By experiment, one obtains for ThMg2 (Fd-3m, MgCu2 type) a unit cell of a = 8.553 Å. Measurements on Ca2SiO4 (powder, γ) yield a unit cell of b = 11.232 Å. Measurements on Pb10P6O24F2 (P63/m, powder, apatite, nominal composition) yield a unit cell of c = 7.34 Å. By experiment, one obtains for Tb2Si2O7 (powder, type B (triclinic)) a unit cell of a = 6.623 Å, b = 6.684 Å, c = 12.101 Å. Measurements on Ni10P3Sn5 (T3, Ni10P3Sn5 type, triclinic) yield a unit cell of b = 8.381 Å. By experiment, one obtains for Cs2TeI6 (Fm-3m, cubic) a unit cell of a = 11.72 Å. Measurements on Ba6Nd2Ti4O17 (P63/mmc, 12H) yield a unit cell of a = 5.993 Å, c = 29.929 Å. By experiment, one obtains for Cs2MnCl4(H2O)2 (triclinic cell) a unit cell of a = 5.74 Å, b = 6.66 Å, c = 7.27 Å.